composition, source, band gap [eV]
"CuGaSe2 (chalcopyrite, direct, 298 K)", experimental, 1.68
"GaP0.1As0.9 (polycrystal, 1e+17 carriers per cm³, direct, electroreflectance, 300 K)", experimental, 1.55
Si (thermal gap from intrinsic carrier concentration versus temperature), experimental, 1.12
"GaAs (direct, approximate value)", experimental, 1.42
"InSb (F-43m, zincblende, direct, 2 K)", experimental, 0.24
"GaN (wurtzite, direct, 300 K)", experimental, 3.44
ZnSnSb2 (298 K), experimental, 0.4
Nb6I11 (approximate), experimental, 0.4
"Kr (solid, ionization to conduction band bottom)", experimental, 11.6
"GaAs0.8855N0.0145Sb0.1 (film, direct, E0 transition, spectroscopic ellipsometry)", experimental, 1.17
"In0.52Al0.48As (film, lattice-matched to InP, undoped, absorption edge and photoluminescence)", experimental, 1.45
BaZnGeSe4 (orthorhombic), experimental, 2.46
"GaAs (direct, approximate absorption onset, undoped semi-insulating, optical absorption, 10 K)", experimental, 1.5
"RbI (Fm-3m, NaCl structure)", experimental, 6.15
Ag3AsS3 (proustite), experimental, 1.9
"AlN (P63mc, wurtzite, direct, Varshni fit extrapolated to 0 K, 0 K)", experimental, 6.23